Values from experiment

In the laboratory, Rb2CO3 shows a melting point of 860 °C. In the laboratory, KPb2Cl5 shows a melting point of 432.3 °C. In the laboratory, KPF6 shows a melting point of 575 °C. In the laboratory, ScBr3 shows a melting point of 960 °C. In the laboratory, MnI2 (hexagonal) shows a melting point of 638 °C. According to lab measurements, KGd2F7 (congruent) has a melting point of 1160 °C. In the laboratory, Li2S shows a melting point of 1370 °C. In the laboratory, Br (solid, triple point) shows a melting point of -7.25 °C.